Reported measurements

Task: give the experimental result for NdRh4B4 (long-wavelength modulated).
Answer: magnetic order antiferromagnetic

Q: What magnetic order has been measured for (Bi0.84Fe0.16)2Se3 (2 K)?
A: ferromagnetic.

Task: give the experimental result for K0.5Rb1.5AgF4 (layered perovskite).
Answer: magnetic order ferromagnetic

Q: What magnetic order has been measured for CrAs (non-collinear helimagnet)?
A: antiferromagnetic.

Q: What magnetic order has been measured for Zn0.9Mn0.1O (film)?
A: ferromagnetic.

Task: give the experimental result for DyFe4Al8.
Answer: magnetic order antiferromagnetic

Task: give the experimental result for Mn3PdN (perovskite).
Answer: magnetic order antiferromagnetic

Q: What magnetic order has been measured for Fe2O3 (β)?
A: antiferromagnetic.

Task: give the experimental result for Mn1.85Cu0.15Sb (P4/nmm, Cu2Sb type, below exchange inversion, ferrimagnetic above).
Answer: magnetic order antiferromagnetic

Task: give the experimental result for SmNiSi2 (Cmcm, CeNiSi2 type).
Answer: magnetic order antiferromagnetic

Q: What magnetic order has been measured for BiFeO3 (perovskite, canted, incommensurate long-range spin spiral)?
A: antiferromagnetic.

Q: What magnetic order has been measured for MnV0.02CoGe0.99 (P63/mmc, polycrystal, Ni2In type, melt-spun ribbon, below 252 K)?
A: ferromagnetic.

Q: What magnetic order has been measured for Fe2O3 (R-3c, hematite, spin-canted, weak parasitic ferromagnetism above Morin transition)?
A: antiferromagnetic.

Q: What magnetic order has been measured for Pr0.5Sr0.5MnO3 (charge-ordered insulating ground state, zero field)?
A: antiferromagnetic.

Q: What magnetic order has been measured for Rh2MnSn (Fm-3m, L2_1 Heusler)?
A: ferromagnetic.

Q: What magnetic order has been measured for K6Eu2Cd5Ge41 (type-I clathrate)?
A: ferromagnetic.

Q: What magnetic order has been measured for Eu (bcc, helicoidal)?
A: antiferromagnetic.

Q: What magnetic order has been measured for Mn3Ga (polycrystal, tetragonal D0_22, frustrated, ZFC-FC irreversibility)?
A: ferrimagnetic.

Task: give the experimental result for Fe2O3 (α, hematite, with weak parasitic ferromagnetism).
Answer: magnetic order antiferromagnetic

Q: What magnetic order has been measured for CuF2 (P21/c, canted, weak ferromagnetic moment)?
A: antiferromagnetic.

Q: What magnetic order has been measured for TbNi2B2C?
A: antiferromagnetic.

Q: What magnetic order has been measured for FePS3 (C2/m, zigzag)?
A: antiferromagnetic.

Q: What magnetic order has been measured for HoPt2Si2 (P4/nmm, CaBe2Ge2 type)?
A: ferromagnetic.

Q: What magnetic order has been measured for Gd0.6Y0.4 (P63/mmc, hcp, antiferromagnetic at intermediate temperatures)?
A: ferromagnetic.